Experimental results

Nd (polycrystal) | measured | Curie-Weiss temperature 4 K